Experimental results

formula	formation enthalpy (measured) [kcal/mol]
SrS2O6(H2O)4 (298 K)	-699.1
La2O3	-457
SrZrO3 (298 K)	-422.6
As2O3 (cubic, 298 K)	-157.19
PuCl3 (298 K)	-229.8
FeBr2	-59.6
Ti3O5 (298 K)	-587.65
Cu2S	-18.26